In the laboratory, YbB12 shows a Debye temperature of 1187 K.
In the laboratory, NdOs4As12 (Im-3, filled skutterudite, from fit with additional Einstein term, calorimetric) shows a Debye temperature of 350 K.